compound, source, heat capacity [cal/(mol K)]
"C (graphite, 298 K)", experimental, 1.9
NbOCl3 (298 K), experimental, 28.64